Experimental results

By experiment, one obtains for MgO (computed from measured single-crystal elastic constants, along [111], 298 K) a shear modulus of 113.8 GPa.

Measurements on Nb (bcc) yield a shear modulus of 38 GPa.

By experiment, one obtains for CaMg(CO3)2 (trigonal, Hill average of single-crystal stiffnesses, 298 K) a shear modulus of 45.72 GPa.

Measurements on Au (288 K) yield a shear modulus of 24.5 GPa.

Measurements on InSb (F-43m, zincblende, on (111) plane, derived from elastic constants, along in (111) plane) yield a shear modulus of 20.23 GPa.

By experiment, one obtains for Ni (0 K) a shear modulus of 84.3 GPa.

Measurements on Nb yield a shear modulus of 37.27 GPa.

By experiment, one obtains for Na (Im-3m, bcc) a shear modulus of 3.5 GPa.